In the laboratory, Dy (0 K) shows a shear modulus of 27.2 GPa.
In the laboratory, Si (Fd-3m, diamond, along [110]) shows a shear modulus of 61.7 GPa.
In the laboratory, Co (0 K) shows a shear modulus of 77.5 GPa.
According to lab measurements, Co (P63/mmc, α (hcp), 298 K) has a shear modulus of 84.5 GPa.